Experimental results

| composition | density [g/cm³], lab-measured |
|---|---|
| Cs2Ga3As5O18 (monoclinic, calculated from X-ray cell) | 4.384 |
| Ag2Pb3Si2S8 (cubic, calculated from X-ray cell, 298 K) | 5.574 |
| (NH4)2Mo2O7 (P-1, triclinic) | 2.95 |
| KAlSi3O8 (orthoclase, from specific gravity) | 2.6 |
| PbCO3 | 6.43 |
| Na2HAsO4(H2O)7 (P21/c) | 1.882 |
| KAlSi3O8 (orthoclase) | 2.6 |
| Al4C3 (hexagonal) | 2.99 |
| Be3Al2Si6O18 (P6/mcc, beryl, calculated from X-ray cell) | 2.64 |
| Cu2(OH)3Cl (atacamite, specific gravity of mineral) | 3.8 |
| Mg (hexagonal, 80 K) | 1.7723 |
| BaCa(CO3)2 (alstonite, printed as specific gravity) | 3.7 |
| BaGe2S5 (cubic, calculated from X-ray cell) | 3.55 |
| HfBr4 (theoretical (X-ray) density) | 5.09 |
| Pt0.678Rh0.322 (20 wt% Rh) | 18.8 |
| Al23O27N5 (Fd-3m, ceramic, spinel, transparent, fully dense) | 3.68 |